Laboratory data

In the laboratory, NpP (Fm-3m, NaCl type, upper limit of incommensurate magnetic order) shows a Néel temperature of 130 K.